Reported measurements

compound	superconducting temperature (experimental) [K]
Bi1.8Pb0.4Sr1.85Ca2.05Cu3O10	107
Bi2Sr2CaCu2O8 (film, zero-resistance)	80
Sn (white tin)	3.74
Rb2CsC60 (cubic close packed C60)	32
YBa1.8Sr0.2Cu3O6.948	88.4
Re0.2Ta0.8	0.21
Nb3Ga (highest value, sensitive to stoichiometry)	20.3
La3InO (perovskite)	10
Ti0.6899Nb0.3046Mn0.0055 (Im-3m, bcc, transition midpoint; beta-annealed and quenched)	8.5
AlSr2Ca2Cu3O9 (Al-1223, synthesised under high pressure)	78
Tl2Ba2CaCu2O8 (2212, approximate)	108
HgBa2Ca2Cu3O8 (film, Hg-1223, epitaxial on (100) SrTiO3, spray pyrolysis, approximate)	130
PdSbTe (Pa-3, C2)	1.2
Nb3Al (Pm-3n, A15)	18.6
Ta (nearly constant from 0 to 45 GPa)	4.38
NdO0.5F0.5BiS2 (approximate value, nominal composition)	5
NbB (half of normal resistance lost)	6
UPd2Al3	1.82
K2CrC60 (powder, nominal composition, from Cr3+ chloride)	14
La1.875Sr0.125CuO4 (ceramic, K2NiF4 type, resistive midpoint, oxygen content not fixed)	36.1
In (zero field)	3.41
SrTiO3 (1e+20 carriers per cm³)	0.38
HoNi2B2C	8.5
Nb (polycrystal, commercial wire, resistivity ratio 20.1)	9.16
Nb0.29Re0.71 (I-43m, α-Mn type)	5.6
URu2Si2 (approximate)	1.2
MoC	14
Mo5RuTe8 (R-3, Chevrel phase, approximate value)	2
Nb3Ge (Pm-3n, A-15, near-stoichiometric, highest value reached)	23.2
Zr	0.56
C (diamond, heavily boron-doped, hole-doped)	4
NdFeAsO0.7 (polycrystal, nominal oxygen content, fluorine-free, approximate value)	51